Measurements on W yield a work function of 4.55 eV.

By experiment, one obtains for Zr a work function of 3.92 eV.

Measurements on Cs yield a work function of 2 eV.

By experiment, one obtains for W2C (hexagonal, effective work function, 1800 K) a work function of 4.58 eV.